Measured properties

composition & method & density [g/cm³] \\
\hline
CdIn2S4 (cadmoindite) & experiment & 4.8 \\
Be (hcp, 293 K) & experiment & 1.8 \\